Reported measurements

According to lab measurements, Pa (polycrystal, 273.2 K) has a resistivity of 17.7 μΩ cm.
In the laboratory, Co (ideal bulk value, residual part excluded, 298 K) shows a resistivity of 5.8 μΩ cm.
According to lab measurements, Au (bulk metal, 273 K) has a resistivity of 2.06 μΩ cm.
In the laboratory, Ga (orthorhombic, principal component rho22, 298 K) shows a resistivity of 17.4 μΩ cm.
In the laboratory, (Cr0.2Mn0.2Fe0.2Co0.2Mo0.2)B shows a resistivity of 204 μΩ cm.
According to lab measurements, Zr (293 K) has a resistivity of 40.6 μΩ cm.
In the laboratory, Ni (293 K) shows a resistivity of 6.97 μΩ cm.
In the laboratory, Bi2Sr2CaCu2O8 (Tc about 93 K, in the basal plane, 125 K) shows a resistivity of 103 μΩ cm.